LiI (cation vacancy, for Li) was studied experimentally, and its vacancy migration energy equals 0.38 eV.
AgBr (Fm-3m, rocksalt, Debye-Hückel defect interactions included, for Ag) was studied experimentally, and its vacancy migration energy equals 0.3 eV.
As measured, Au (fcc, mono-vacancy) is found to have a vacancy migration energy of 0.89 eV.
As measured, Cu (for Cu) is found to have a vacancy migration energy of 0.71 eV.
As measured, PbF2 (β, for F) is found to have a vacancy migration energy of 0.23 eV.
AgBr (for Ag) was studied experimentally, and its vacancy migration energy equals 0.3 eV.
Sn (single-vacancy assignment uncertain) was studied experimentally, and its vacancy migration energy equals 0.68 eV.
As measured, SrF2 (Fm-3m, fluorite, anion vacancy, well below Tc, for F) is found to have a vacancy migration energy of 0.5 eV.
Ni (Fm-3m, fcc, deduced from annealing stage III after irradiation) was studied experimentally, and its vacancy migration energy equals 1 eV.
Si (one of three charge states, unassigned, for Si) was studied experimentally, and its vacancy migration energy equals 0.18 eV.
As measured, NaCl (anion vacancy; diffusion activation energy minus half Schottky energy, for Cl) is found to have a vacancy migration energy of 1.2 eV.
BaF2 (free vacancy, enthalpy, for F) was studied experimentally, and its vacancy migration energy equals 0.59 eV.